By experiment, one obtains for ZnS (at 589.3 nm, birefringent uniaxial form, along c) a refractive index of 2.378.
Measurements on As2Se3 (amorphous, at 400000 nm, 298 K) yield a refractive index of 3.03.
By experiment, one obtains for As2S3 (amorphous, at 579.066 nm) a refractive index of 2.6582.
By experiment, one obtains for K0.95Li0.05Ta0.40Nb0.60O3 (at 633 nm, tetragonal perovskite, poled along [001], along c, 298 K) a refractive index of 2.237.
By experiment, one obtains for NaKPt(CN)4(H2O)3 (at 589 nm, middle principal value) a refractive index of 1.61.
By experiment, one obtains for Gd2(MoO4)3 (at 633 nm, orthorhombic, class mm2, along c, 300 K) a refractive index of 1.901.
By experiment, one obtains for K3Fe(CN)6 (P21/c, at 589 nm, monoclinic, least principal value) a refractive index of 1.566.
Measurements on Si (at 700 nm, phase in Al alloys) yield a refractive index of 3.8.
By experiment, one obtains for KAl2BSi3O10(OH)2 (at 589 nm, boromuscovite, natural, mixed 1M and 2M1 polytypes, middle principal value) a refractive index of 1.587.
Measurements on FeSO4(H2O)7 (at 589 nm, melanterite, least principal value) yield a refractive index of 1.47.
By experiment, one obtains for Dy3Al5O12 (Ia-3d, at 589 nm, garnet) a refractive index of 1.85.
Measurements on KCaAl3Si3O12(H2O)5 (P-1, at 589 nm, willhendersonite, greatest principal value) yield a refractive index of 1.517.